Values from experiment

Measurements on Al2Se3 (monoclinic) yield a monoclinic angle β of 121.1 °.
By experiment, one obtains for Na2Mn5FeAl(PO4)6 (bobfergusonite) a monoclinic angle β of 97.2 °.
By experiment, one obtains for NaB3O5(H2O)2 (ameghinite) a monoclinic angle β of 104 °.
By experiment, one obtains for CaMn2(BeSiO4)3 (trimerite) a monoclinic angle β of 90.2 °.
By experiment, one obtains for MgWO4(H2O)2 a monoclinic angle β of 90.05 °.
Measurements on ZrO2 (baddeleyite) yield a monoclinic angle β of 99.23 °.
By experiment, one obtains for Na2HPO4(H2O)7 (monoclinic) a monoclinic angle β of 96.92 °.
By experiment, one obtains for Al(OH)3 (gibbsite) a monoclinic angle β of 94.607 °.
Measurements on Na2SeO4(H2O)10 (monoclinic) yield a monoclinic angle β of 107.92 °.
By experiment, one obtains for MnMoO4 (α) a monoclinic angle β of 106.17 °.
Measurements on BaAl2Si2O8(H2O) (cymrite) yield a monoclinic angle β of 90 °.
Measurements on Cu2Cl(OH)3 (botallackite) yield a monoclinic angle β of 93.07 °.
Measurements on ErBO3 (π, pseudowollastonite type, 298 K) yield a monoclinic angle β of 112.8 °.
By experiment, one obtains for SrFe0.8Co0.2O2.75 (powder, monoclinic vacancy-ordered perovskite, 298 K) a monoclinic angle β of 90.06 °.
By experiment, one obtains for Rb2GeSe4 a monoclinic angle β of 104.87 °.
By experiment, one obtains for AuPb5SbTe2S12 (museumite, monoclinic) a monoclinic angle β of 92.71 °.